(Mg0.8Fe0.2)2SiO4 (spinel, thermodynamic, from measured Cp) | measured | Grüneisen parameter 1.2
EuO (Fm-3m, rocksalt, vibrational part, approximate, well above Curie temperature) | measured | Grüneisen parameter 1.9